Ti (polycrystal, β, lower-energy term of two, for Sn, 1223 to 1873 K) was studied experimentally, and its diffusion prefactor D0 equals 0.00038 cm²/s.
As measured, Nb (for C) is found to have a diffusion prefactor D0 of 0.01 cm²/s.